Values from experiment

When Se (monoclinic) is measured, the unit cell is a = 9.054 Å, b = 9.083 Å, c = 11.6 Å.

Researchers measured LuGaCoO4 (R-3m, (1,1)-type) and found that its unit cell is a = 3.398 Å.

When PI3 (hexagonal) is measured, the unit cell is a = 7.12 Å, c = 7.43 Å.

Researchers measured BaNH (rocksalt-based) and found that its unit cell is a = 5.84 Å.